Task: give the experimental result for Al(OH)3 (at 589 nm, doyleite, middle principal value).
Answer: refractive index 1.553

Task: give the experimental result for Al4C3 (at 700 nm, in the basal plane, 298 K).
Answer: refractive index 2.7

Q: What refractive index has been measured for KAl2(AlSi3)O10(OH)2 (at 589 nm, muscovite, approximate mean, 298 K)?
A: 1.58.

Task: give the experimental result for K2CrO4 (at 589 nm, tarapacaite).
Answer: refractive index 1.722

Task: give the experimental result for MgFeSi2O6 (at 589 nm, greatest principal value).
Answer: refractive index 1.7268

Task: give the experimental result for KH2PO4 (at 577 nm, tetragonal, in the basal plane, 373 K).
Answer: refractive index 1.5072

Task: give the experimental result for Ca3V8O22(H2O)15 (I41/amd, at 589 nm, sherwoodite, in the basal plane).
Answer: refractive index 1.765

Task: give the experimental result for NH4HF2 (Pmna, at 589 nm, orthorhombic F5_8, middle principal value).
Answer: refractive index 1.385

Q: What refractive index has been measured for Mg5(CO3)4(OH)2(H2O)4 (P21/c, at 589 nm, hydromagnesite, greatest principal value)?
A: 1.54.

Task: give the experimental result for Ca0.4Fe1.6Si2O6 (at 589 nm, clinopyroxene, least principal value).
Answer: refractive index 1.75

Task: give the experimental result for KMgCl3(H2O)6 (Pban, at 589 nm, carnallite, least principal value).
Answer: refractive index 1.466

Task: give the experimental result for SiO2 (mean index).
Answer: refractive index 1.55